Laboratory data

Task: give the experimental result for NH4H2PO4 (r63).
Answer: Pockels coefficient -8.3 pm/V

Q: What Pockels coefficient has been measured for GaAs (at 1060 nm, r41 = r52 = r63, low frequency)?
A: 1.1 pm/V.

Q: What Pockels coefficient has been measured for Ag3AsS3 (at 633 nm, proustite, r51, unclamped)?
A: 3.4 pm/V.

Task: give the experimental result for KH2PO4 (r63, unclamped).
Answer: Pockels coefficient 9.4 pm/V

Task: give the experimental result for BaTiO3 (at 546 nm, tetragonal (4mm), r51, unclamped).
Answer: Pockels coefficient 1640 pm/V

Task: give the experimental result for ZnTe (at 633 nm, r41, low frequency, unclamped).
Answer: Pockels coefficient 4 pm/V

Task: give the experimental result for LiNbO3 (at 550 nm, r33, 300 K).
Answer: Pockels coefficient 31 pm/V

Q: What Pockels coefficient has been measured for GaAs (r14)?
A: -1.5 pm/V.

Task: give the experimental result for LiNbO3 (r51).
Answer: Pockels coefficient 32 pm/V

Q: What Pockels coefficient has been measured for Sr0.75Ba0.25Nb2O6 (at 633 nm, tungsten bronze, r51, unclamped)?
A: 40 pm/V.

Q: What Pockels coefficient has been measured for LiNbO3 (at 633 nm, r33, low frequency 10 kHz, 293 K)?
A: 31 pm/V.

Task: give the experimental result for K2Mn2(SO4)3 (langbeinite, r41, unclamped, 453 to 642 nm).
Answer: Pockels coefficient 2 pm/V

Task: give the experimental result for GaAs (F-43m, at 10600 nm, zincblende, r41).
Answer: Pockels coefficient 1.7 pm/V

Q: What Pockels coefficient has been measured for LiNbO3 (at 633 nm, r22, unclamped)?
A: -6.3 pm/V.

Task: give the experimental result for ZnS (at 600 nm, cubic -43m, r41).
Answer: Pockels coefficient 2.1 pm/V

Task: give the experimental result for Pb(Zn0.3333Nb0.6667)0.88Ti0.12O3 (tetragonal 4mm, r13).
Answer: Pockels coefficient 7 pm/V

Q: What Pockels coefficient has been measured for GaAs (F-43m, at 3390 nm, zincblende, r41, unclamped)?
A: 1.6 pm/V.

Task: give the experimental result for LiNbO3 (at 3390 nm, trigonal, r51, clamped).
Answer: Pockels coefficient 23 pm/V

Task: give the experimental result for Ba2NaNb5O15 (orthorhombic, r13, magnitude only, sign not determined).
Answer: Pockels coefficient 15 pm/V

Task: give the experimental result for Ba2NaNb5O15 (at 633 nm, orthorhombic, r13, clamped, about 100 MHz, 298 K).
Answer: Pockels coefficient 7 pm/V

Task: give the experimental result for LiNbO3 (r13).
Answer: Pockels coefficient 8 pm/V

Q: What Pockels coefficient has been measured for CdTe (at 23350 nm, cubic, point group -43m, r41)?
A: 5.5 pm/V.

Task: give the experimental result for ZnO (at 633 nm, r13).
Answer: Pockels coefficient -1.4 pm/V

Q: What Pockels coefficient has been measured for KH2PO4 (paraelectric, point group -42m, r63, clamped)?
A: 9.7 pm/V.